compound & method & thermal conductivity [W/(m K)] \\
\hline
Al2O3 (ceramic, sample density 3.8 g/cm3, approximate, 673 K) & experiment & 13 \\
Al22.667O28N4 (nominal composition, x typically 1, 300 K) & experiment & 12.6 \\
Si3N4 (ceramic, sintered, 298 K) & experiment & 21.8 \\
ZrC (face-centred cubic, 2373 K) & experiment & 43.6 \\
Ge52Te48 (bulk) & experiment & 2.7 \\
Sc2O3 (undoped) & experiment & 16.5 \\
Zr (polycrystal, 600 K) & experiment & 21 \\
AlN (ceramic, 95% purity, zero open porosity) & experiment & 170 \\
Ho (100 K) & experiment & 14 \\
Pt & experiment & 71.1 \\
BeO (ceramic, corrected to zero porosity, 673 K) & experiment & 92.9 \\
AgSbTe2 (lattice part, 700 K) & experiment & 0.6 \\
InSb (n-type, 773 K) & experiment & 7.5 \\
PbTe (p-type, 1.0 at.% Na, 873 K) & experiment & 1.39 \\
Al2O3 (R-3c, α (corundum), 1373 K) & experiment & 5.9 \\
Zn41Sb59 (amorphous, 298 K) & experiment & 0.19 \\
ZrO2 (ceramic, mean over 77-300 K, 77 to 300 K) & experiment & 3 \\
TiO2 (ceramic, 1273 K) & experiment & 3.3 \\
C (polycrystal, graphite, pyrolytic graphite, highly oriented, along c) & experiment & 0.84 \\
Li (solid at melting point, 453.5 K) & experiment & 71 \\
AgCl (fcc, 325 K) & experiment & 1.09 \\
SiC (α, in the basal plane, 200 K) & experiment & 950 \\
Cu0.71Zn0.29 (brass, 70% Cu 30% Zn taken as weight percent) & experiment & 111 \\
Ba (bcc, 300 K) & experiment & 18.4 \\